By experiment, one obtains for La0.7Sr0.3CoO3 (polycrystal) a Curie temperature of 226 K. By experiment, one obtains for Nd1.2Fe9.8V2.2 (I4/mmm, polycrystal, ThMn12 type, nominal composition, dominant phase) a Curie temperature of 525 K.